Measured properties

InP (from phonon-assisted free exciton cut-off, 1.8 K) was studied experimentally, and its zone-centre LO phonon equals 44 meV.
GaSb was studied experimentally, and its zone-centre LO phonon equals 29 meV.
As measured, Ge (n-type, doped) is found to have a zone-centre LO phonon of 38 meV.
InP (low temperature) was studied experimentally, and its zone-centre LO phonon equals 43 meV.
Si (2.3e+20 carriers per cm³, degenerate p-type, B-doped, 1.5 K) was studied experimentally, and its zone-centre LO phonon equals 64 meV.
As measured, CdO is found to have a zone-centre LO phonon of 66 meV.
ZnO (P63mc, wurtzite, from spacing of phonon replicas, low temperature) was studied experimentally, and its zone-centre LO phonon equals 72 meV.
CdS (mode labelled Gamma15) was studied experimentally, and its zone-centre LO phonon equals 38 meV.